[lab-measured] Hf (0 K): cohesive energy = 619 kJ/mol
[lab-measured] ZnCl2 (atomisation enthalpy at 298 K, 298 K): cohesive energy = 789.14 kJ/mol
[lab-measured] Au (fcc, standard enthalpy of atomization at 298 K, 298 K): cohesive energy = 368.8 kJ/mol
[lab-measured] Ir (atomization enthalpy at 25 C, 298 K): cohesive energy = 669 kJ/mol
[lab-measured] W (enthalpy of atomization): cohesive energy = 849 kJ/mol
[lab-measured] C (P63/mmc, graphite, enthalpy of sublimation): cohesive energy = 715 kJ/mol
[lab-measured] Mg (sublimation enthalpy to monatomic gas at 298 K, 298 K): cohesive energy = 147.7 kJ/mol
[lab-measured] Be (enthalpy of atomization from standard state, 298 K): cohesive energy = 324 kJ/mol
[lab-measured] Rh (sublimation enthalpy to atoms at 298 K, 298 K): cohesive energy = 556 kJ/mol
[lab-measured] As (enthalpy of atomization at 298 K, 298 K): cohesive energy = 290 kJ/mol
[lab-measured] Cd (P63/mmc, hcp, sublimation enthalpy): cohesive energy = 112 kJ/mol
[lab-measured] Pt (atomisation enthalpy): cohesive energy = 565 kJ/mol
[lab-measured] C (standard enthalpy of atomisation at 298 K, 298 K): cohesive energy = 717 kJ/mol
[lab-measured] Ca (enthalpy of atomization at room temperature, 298 K): cohesive energy = 178 kJ/mol
[lab-measured] Cs (enthalpy of sublimation): cohesive energy = 78.8 kJ/mol
[lab-measured] Li (standard sublimation enthalpy): cohesive energy = 161 kJ/mol
[lab-measured] Ag (standard enthalpy of sublimation): cohesive energy = 286.6 kJ/mol
[lab-measured] Na (sublimation enthalpy, 298 K): cohesive energy = 109 kJ/mol
[lab-measured] Mo (enthalpy of atomisation at 298 K, 298 K): cohesive energy = 656.5 kJ/mol
[lab-measured] B (atomization enthalpy of standard state, 298 K): cohesive energy = 559.9 kJ/mol
[lab-measured] Cd (atomisation enthalpy at 298 K, 298 K): cohesive energy = 111.8 kJ/mol
[lab-measured] Fe (atomization enthalpy at 298 K, 298 K): cohesive energy = 415.5 kJ/mol
[lab-measured] Sc (enthalpy of atomization): cohesive energy = 377 kJ/mol
[lab-measured] B (enthalpy of atomization): cohesive energy = 563 kJ/mol